| Crystal | Energy gap (eV) |
|---|---|
| LaNi2 | 0 |
| LaIr5 | 0 |